[lab-measured] La0.7Sr0.3MnO3: Curie temperature = 366.74 K
[lab-measured] Sr1.85La0.15FeMoO6 (I4/m, polycrystal, tetragonal double perovskite): Curie temperature = 427 K
[lab-measured] MnSb (P63/mmc, NiAs type): Curie temperature = 600 K
[lab-measured] La0.65Sm0.05Ca0.3MnO3: Curie temperature = 182 K
[lab-measured] Ba5Zn2Ti3Fe12O31 (18H hexaferrite): Curie temperature = 310 K
[lab-measured] Ir1.07Mn1.07Sn0.86 (F-43m, C1_b half-Heusler): Curie temperature = 265 K
[lab-measured] Tb (α): Curie temperature = 221 K
[lab-measured] NpFe2 (Fd-3m, C15 cubic Laves, approximate): Curie temperature = 500 K
[lab-measured] Ga0.97Mn0.03As (film, as-grown, 120 nm thick, approximate): Curie temperature = 70 K
[lab-measured] Tm1.20Y1.08Gd0.72Ga0.79Fe4.21O12 (film, garnet): Curie temperature = 450 K
[lab-measured] Fe (Im-3m, bcc): Curie temperature = 1040 K
[lab-measured] Sn0.95Co0.05O2 (dilute magnetic oxide): Curie temperature = 650 K
[lab-measured] Co3Sn2S2 (shandite): Curie temperature = 175 K
[lab-measured] PdF2 (P42/mnm, rutile, weak ferromagnetism, approximate): Curie temperature = 217 K
[lab-measured] Fe (monolayer, pseudomorphic Fe(110) monolayer on W(110), Ag-coated): Curie temperature = 280 K
[lab-measured] Dy: Curie temperature = 87 K